{"formula": "C (Fd-3m, diamond)", "source": "lab-measured", "Young's modulus [GPa]": 1170}
{"formula": "C (diamond, along [100], 298 K)", "source": "lab-measured", "Young's modulus [GPa]": 1050}